When Fe0.882Ni0.118 (for Fe, 1273 to 1473 K) is measured, the diffusion prefactor D0 is 1.21 cm²/s.